Measurements on Eu2Ba6Ga16Si30 (type I clathrate) yield a unit cell of a = 10.44 Å.
By experiment, one obtains for Al (99.999% purity, 298 K) a unit cell of a = 4.05 Å.
Measurements on Fe20C9 (orthorhombic) yield a unit cell of a = 9.06 Å, b = 15.69 Å, c = 7.94 Å.
Measurements on ScSbNi (F-43m, MgAgAs type (half-Heusler)) yield a unit cell of a = 6.07 Å.
By experiment, one obtains for Rb4Mo18Se20 (R-3) a unit cell of a = 9.49 Å, c = 38.31 Å.
Measurements on Ag0.9844Ge0.0156 (solid solution, 1.56 at-% Ge) yield a unit cell of a = 4.09 Å.
By experiment, one obtains for SiO2 (tridymite I, hexagonal) a unit cell of a = 5.03 Å, c = 8.22 Å.
Measurements on Pb0.8Sn0.2Se (Fm-3m, film, NaCl type, on BaF2(111), grown under laser and lamp irradiation) yield a unit cell of a = 6.11 Å.
Measurements on SbNBa3 (P63/mmc, 2H, BaNiO3 type) yield a unit cell of a = 7.53 Å, c = 6.64 Å.
Measurements on Sn(GaCl4)2 (powder) yield a unit cell of a = 12.22 Å, b = 10.3 Å, c = 20.3 Å.
Measurements on AmCl3(H2O)6 yield a unit cell of a = 9.7 Å, b = 6.57 Å, c = 8.01 Å.
By experiment, one obtains for InSe (rhombohedral) a unit cell of a = 4.02 Å, c = 25.05 Å.